Laboratory data

| composition | band gap [eV], measured |
|---|---|
| CuSm3GeS7 (hexagonal, approximate) | 2.29 |
| LiNbO3 (film, polycrystalline film, RF magnetron sputtered on Si) | 4.2 |